[measured] Tl (conductivity, pure, 195 K): resistivity = 11.8 μΩ cm